Experiments find that Co0.503Zn0.497Al2O4 (Fd-3m, spinel) has a Curie-Weiss temperature of -4 K.

Experiments find that ZnCr2O4 (Fd-3m, spinel) has a Curie-Weiss temperature of -350 K.

Experiments find that PrFe4Sb12 (Im-3, filled skutterudite) has a Curie-Weiss temperature of -22 K.

Experiments find that Co2TiO4 (spinel) has a Curie-Weiss temperature of -177 K.

Experiments find that CeZn9 has a Curie-Weiss temperature of 0 K.

Experiments find that DyH3 has a Curie-Weiss temperature of -2 K.

Experiments find that NbS2 has a Curie-Weiss temperature of -1100 K.

Experiments find that LuFe4Al8 (I4/mmm, ThMn12 type) has a Curie-Weiss temperature of 79 K.

Experiments find that DyCo2Si2 (I4/mmm) has a Curie-Weiss temperature of -27 K.

Experiments find that Er2Ti2O7 (Fd-3m, pyrochlore, approximate) has a Curie-Weiss temperature of -22 K.

Experiment gives GdCu (Pm-3m, CsCl) a Curie-Weiss temperature of -70 K.

Experiment gives RbCuCl3 (Pbcn, β, in the basal plane) a Curie-Weiss temperature of 0 K.

Experiments find that SmRh4B4 (Curie-Weiss fit with Van Vleck term) has a Curie-Weiss temperature of -1.93 K.

Experiment gives Co3O4 (Fd-3m, spinel) a Curie-Weiss temperature of -115 K.

Experiment gives TbCd (Pm-3m, CsCl type, sample with excess rare earth) a Curie-Weiss temperature of 177 K.

Experiment gives MnTe (P63/mmc, NiAs (B8_1) type) a Curie-Weiss temperature of -650 K.

Experiments find that KMn0.74Ni0.26F3 has a Curie-Weiss temperature of -135 K.

Experiment gives TlFe3(SO4)2(OH)6 (jarosite) a Curie-Weiss temperature of -838 K.

Experiment gives MnCo0.98Zr0.02Ge (P63/mmc, hexagonal Ni2In-type) a Curie-Weiss temperature of 311 K.

Experiment gives HoFe5Al7 (I4/mmm, ThMn12 type) a Curie-Weiss temperature of 186 K.

Experiments find that Fe0.9023Co0.0977Cl2 (in the basal plane) has a Curie-Weiss temperature of 9.51 K.

Experiment gives VO2 (metallic phase above 340 K) a Curie-Weiss temperature of -629 K.

Experiments find that UIr4Al15 has a Curie-Weiss temperature of -54 K.

Experiment gives Sr3Ir2O7 (Curie-Weiss fit at 7 T, in the basal plane) a Curie-Weiss temperature of -17 K.